composition & method & activation energy of diffusion [kJ/mol] \\
\hline
Pb (for Ag, 436 to 571 K) & experiment & 60.79 \\